Laboratory data

| composition | density [g/cm³], lab-measured |
|---|---|
| Ca1.55Eu0.45MnO4 (orthorhombic) | 5 |
| Pu (Fm-3m, δ, fcc, phase stable 315 to 457 C) | 16 |
| SiO2 (quartz, given as relative density) | 2.6 |
| Cr (293 K) | 7.1 |